{"formula": "Mg3(BO3)2 (at 589 nm, kotoite, artificial crystal, greatest principal value)", "source": "measured", "refractive index": 1.7}
{"formula": "SiC (at 671 nm, α, in the basal plane)", "source": "measured", "refractive index": 2.6}
{"formula": "Cu3(MoO4)2(OH)2 (at 589 nm, least principal value)", "source": "measured", "refractive index": 1.9}
{"formula": "ZnSe (at 633 nm, cubic, point group -43m)", "source": "measured", "refractive index": 2.6}
{"formula": "PbO2 (P42/mnm, at 671 nm, plattnerite, in the basal plane)", "source": "measured", "refractive index": 2.3}
{"formula": "Mg2Al2SiO5(OH)4 (at 589 nm, amesite, least principal value)", "source": "measured", "refractive index": 1.6}
{"formula": "KAlSi3O8 (at 589 nm, felspar, least principal value)", "source": "measured", "refractive index": 1.5}
{"formula": "ZnO (powder, average index)", "source": "measured", "refractive index": 2}
{"formula": "Bi12GeO20 (at 510 nm, body-centered cubic, 298 K)", "source": "measured", "refractive index": 2.5}
{"formula": "CuBr (at 589.3 nm)", "source": "measured", "refractive index": 2.1}
{"formula": "Ce2Pt3(CN)12(H2O)18 (at 589 nm, least principal value)", "source": "measured", "refractive index": 1.6}
{"formula": "Sr0.5Ba0.5Nb2O6 (at 630 nm, along c)", "source": "measured", "refractive index": 2.3}
{"formula": "Be2(AsO4)(OH)(H2O)4 (at 589 nm, bearsite, middle principal value)", "source": "measured", "refractive index": 1.5}
{"formula": "Mg3Mn3B2O10 (at 589 nm, pinakiolite, natural mineral, greatest principal value)", "source": "measured", "refractive index": 2.1}
{"formula": "YAl3(BO3)4 (at 589.3 nm, Nd-doped (NYAB), along c)", "source": "measured", "refractive index": 1.7}
{"formula": "Al2(PO4)F2(OH)(H2O)7 (Fddd, at 589 nm, fluellite, natural, Hagendorf, middle principal value)", "source": "measured", "refractive index": 1.5}
{"formula": "KB5O8(H2O)4 (at 400 nm, greatest principal value)", "source": "measured", "refractive index": 1.5}
{"formula": "KPu(SO4)2(H2O)2 (at 589 nm, least principal value)", "source": "measured", "refractive index": 1.6}
{"formula": "CsClO4 (at 589 nm, middle principal value, 298 K)", "source": "measured", "refractive index": 1.5}
{"formula": "ZnSe (polycrystal, at 580 nm, CVD)", "source": "measured", "refractive index": 2.6}
{"formula": "RbTiOPO4 (at 610.4 nm, middle principal value, 298 K)", "source": "measured", "refractive index": 1.8}
{"formula": "CaMgAl(PO4)2(OH)(H2O)4 (at 589 nm, overite, greatest principal value)", "source": "measured", "refractive index": 1.6}
{"formula": "Ba(OH)2(H2O)8", "source": "measured", "refractive index": 1.5}
{"formula": "SiC (at 416 nm, moissanite, along c)", "source": "measured", "refractive index": 2.8}
{"formula": "Fe2SiO4 (at 589 nm, fayalite, greatest principal value)", "source": "measured", "refractive index": 1.9}
{"formula": "MnSn(OH)6 (P42/n, at 589 nm, tetrawickmanite, in the basal plane)", "source": "measured", "refractive index": 1.7}
{"formula": "Pb3AlF9(H2O) (at 589 nm, aravaipaite, greatest principal value)", "source": "measured", "refractive index": 1.7}
{"formula": "KNbO3 (at 633 nm, least principal value, 298 K)", "source": "measured", "refractive index": 2.2}
{"formula": "(NH4)2FeCl5(H2O) (at 589 nm, least principal value)", "source": "measured", "refractive index": 1.8}
{"formula": "FeO(OH) (Cmcm, at 589 nm, lepidocrocite (γ), least principal value)", "source": "measured", "refractive index": 1.9}
{"formula": "MgF2 (P42/mnm, at 404.66 nm, sellaite, in the basal plane, 292.65 K)", "source": "measured", "refractive index": 1.4}
{"formula": "Ca6Al2(SO4)3(OH)12(H2O)26 (at 589 nm, ettringite, in the basal plane)", "source": "measured", "refractive index": 1.5}